Reported measurements

formula, source, Curie temperature [°C]
"Co0.5Fe0.5 (approximate composition, typical value)", measured, 960
Mn0.51Zn0.49Fe2O4, measured, 110
FeBe2, measured, 520
"Mg0.072Ti0.50Fe2.428O4 (Fd-3m, spinel, natural crystal)", measured, 135
Co (99% pure), measured, 1120
"Fe3O4 (powder, acicular particles)", measured, 575
Fe0.97As0.03 (α), measured, 768
Fe7S8 (monoclinic pyrrhotite), measured, 315
"MgFe2O4 (spinel, 0.27 Mg on A sites)", measured, 325
"Ni (approximate, from thermal diffusivity anomaly)", measured, 350
Mn0.914Fe2.086O4 (spinel), measured, 296
Co67Ni3Fe4Mo2B12Si12 (amorphous), measured, 365
Mn5Ge3, measured, 40
Fe3NiN (ordered fcc), measured, 487
Ba2Zn2Fe12O22 (Y-type hexaferrite), measured, 130
"BiMnO3 (perovskite, prepared at 40 kbar and 700 C)", measured, -170